- ZnO (bulk sample): thermal conductivity (lab-measured) 49 W/(m K)
- Sn (293 K): thermal conductivity (lab-measured) 66 W/(m K)
- MgAl2O4 (Fd-3m, ceramic, spinel, 1473 K): thermal conductivity (lab-measured) 5.5 W/(m K)
- Na24Si136 (Fd-3m, type II clathrate, total, large electronic contribution, 300 K): thermal conductivity (lab-measured) 24 W/(m K)
- U (α, 800 K): thermal conductivity (lab-measured) 38 W/(m K)
- SiO2 (quartz, along c, 303 K): thermal conductivity (lab-measured) 12.5 W/(m K)
- Zn (commercial purity, 298 K): thermal conductivity (lab-measured) 108 W/(m K)
- Ti (573 K): thermal conductivity (lab-measured) 14.8 W/(m K)
- Ti3SiC2 (298 K): thermal conductivity (lab-measured) 40 W/(m K)
- LaFe11.05Co0.94Si1.01 (298 K): thermal conductivity (lab-measured) 8.9 W/(m K)
- Au (bulk, converted from thermal diffusivity, 298 K): thermal conductivity (lab-measured) 317 W/(m K)
- Al2O3 (sapphire, 500 K): thermal conductivity (lab-measured) 24 W/(m K)
- ZrN (total, electronic plus lattice, 298 K): thermal conductivity (lab-measured) 47 W/(m K)
- U (orthorhombic, 293 K): thermal conductivity (lab-measured) 28 W/(m K)
- MgCl2(H2O)6 (solid): thermal conductivity (lab-measured) 0.704 W/(m K)
- As (α-As): thermal conductivity (lab-measured) 50 W/(m K)
- Al2O3 (473 K): thermal conductivity (lab-measured) 22 W/(m K)
- SiO2 (quartz, unirradiated, 12 K): thermal conductivity (lab-measured) 1200 W/(m K)
- K (bcc, 293 K): thermal conductivity (lab-measured) 108.3 W/(m K)
- Pd (400 K): thermal conductivity (lab-measured) 73.6 W/(m K)
- GdVO4 (along a, 201 K): thermal conductivity (lab-measured) 14 W/(m K)
- Cr (298 K): thermal conductivity (lab-measured) 91 W/(m K)
- Al2O3 (ceramic, sample density 3.8 g/cm3, approximate, 1573 K): thermal conductivity (lab-measured) 6 W/(m K)
- TiAl2O5 (tialite, 298 K): thermal conductivity (lab-measured) 3.4 W/(m K)